Values from experiment

compound	Curie-Weiss temperature (lab-measured) [K]
CoO (face-centred cubic)	-280
YbCo2Zn19.52Cd0.48 (fitted above 100 K, along [111])	-5.2
ZnCo2O4 (fit above 100 K)	-20
NiCl2 (in the basal plane)	67
CoCl2	18.5
CsMg0.99Co0.01Cl3 (fit above 160 K, along c)	-32
Gd2Fe3Si5 (P4/mnc, Sc2Fe3Si5 type)	-15.4
Ce3Ga (Pm-3m, AuCu3 type, fit above about 73 K)	-56
Gd (in the basal plane)	317
ErMn2 (P63/mmc, hexagonal Laves C14)	30
Gd10Cl18C4	-32
MnF3 (Curie-Weiss fit 90 to 290 K)	8